Reported measurements

CaCeMg2AlSi3O11F(OH) (dollaseite-(Ce), natural mineral, mixed rare earths) by measurement -> monoclinic angle β 114.31 °